Reported measurements

| compound | elastic constant C11 [GPa], experimental |
|---|---|
| Co (P63/mmc, hcp, 73 K) | 318.6 |
| C (Fd-3m, diamond, 296 K) | 1080.4 |
| La3Ga5.5Ta0.5O14 (langatate) | 188.52 |
| CaF2 (220 K) | 165 |
| RbBr (300 K) | 31.55 |
| ZnO (hexagonal, 298 K) | 209 |
| Ni3Al | 224 |
| RbBr (Fm-3m, NaCl type, 298 K) | 31.63 |
| Th (cubic, 300 K) | 75.3 |
| Ti0.9064Cr0.0936 (bcc, brine quenched) | 133.1 |
| Na0.44Ca0.56Al1.56Si2.44O8 (plagioclase, natural An56, finely twinned, treated as monoclinic, X=a Y=b Z=c*) | 98.9 |
| K (298 K) | 3.69 |
| RbBr (Fm-3m, rock-salt, 300 K) | 31.7 |
| Fe (298 K) | 228.1 |
| GaAs (F-43m, ZnS type, adiabatic) | 119.2 |
| ZrC (cubic, 298 K) | 472 |
| Ag0.9693Mg0.0307 (298 K) | 119.8 |
| C (Fd-3m, diamond, 250.2 K) | 1080.8 |
| Au (cubic, adiabatic, 298 K) | 191 |
| Ag | 122.2 |
| SiO2 (β-quartz, high-temperature phase) | 117 |
| Mo (cubic, adiabatic, 298 K) | 441 |
| CaCO3 (R-3c, calcite, 423 K) | 140.19 |
| Nb (Im-3m, bcc) | 247.4 |